Experimental results

Measurements on Sn (mean over range, 273 to 373 K) yield a heat capacity of 28 J/(mol K).

By experiment, one obtains for Sn (I41/amd, white, mean over 0-100 C, 273 to 373 K) a heat capacity of 27 J/(mol K).